## Ag3AsS3 (R3c, at 546 nm, proustite, R2, higher of two polarised reflectances, in air)
Experimental results
reflectance: 28 %

## Rh (at 1000 nm, polished, near-normal incidence)
Experimental results
reflectance: 84 %

## Zn (P63/mmc, at 1010 nm, hcp)
Experimental results
reflectance: 53 %

## Cu3SbSe4 (I-42m, at 400 nm, permingeatite, R2, polished section of natural mineral)
Experimental results
reflectance: 31 %

## Pb3As4S9 (P-1, at 400 nm, baumhauerite, R1, polarised, anisotropic section)
Experimental results
reflectance: 40 %

## Fe2O3 (maghemite, visible light)
Experimental results
reflectance: 26 %

## Mg (at 700 nm, polished surface, 293 K)
Experimental results
reflectance: 94 %

## CuTe (Pmmn, at 700 nm, vulcanite, R1, lower-reflectance polarisation)
Experimental results
reflectance: 15 %

## Sn (I41/amd, at 640 nm, tetragonal, R2, lower of two polarisations)
Experimental results
reflectance: 81 %

## CaMnSiO4 (at 589 nm, glaucochroite, maximum over orientations)
Experimental results
reflectance: 7.1 %

## Ni11As8 (maucherite, white light (3050 K source), relative to pyrite 54.5%, 298 K)
Experimental results
reflectance: 51 %

## TlFeS2 (at 640 nm, raguinite, R2, higher of the two polarised values)
Experimental results
reflectance: 41 %